Reported measurements

Ni (fcc) by measurement -> cohesive energy 4.4 eV per atom
Er by measurement -> cohesive energy 3.3 eV per atom
Cu (heat of sublimation to atoms) by measurement -> cohesive energy 3.5 eV per atom
ZnS (bulk 3D crystal) by measurement -> cohesive energy 3.2 eV per atom